| Compound | $E_g$ (eV) |
|---|---|
| Ag2SnSe3 | 0.81 |
| AgInSnSe4 | 0.94 |